[measured] Cu8Bi12S22 (C2/m, at 400 nm, hodrushite, R2, polished section): reflectance = 39.8 %
[measured] Bi (R-3m, red light, mean over orientations): reflectance = 65 %
[measured] Cu (film, at 10000 nm, freshly evaporated mirror coating, normal incidence): reflectance = 98.9 %
[measured] NaCl (at 50100 nm, reststrahlen peak maximum, 298 K): reflectance = 90 %
[measured] Ni (at 10000 nm, polished surface, 298 K): reflectance = 98 %
[measured] Bi2S3 (at 700 nm, bismuthinite, minimum): reflectance = 36 %
[measured] CoAsS (cobaltite, orthorhombic, approximate, visible light): reflectance = 53 %
[measured] Cu3AsS4 (at 624 nm, luzonite, natural mineral, As partly replaced by Sb, in the basal plane): reflectance = 28.1 %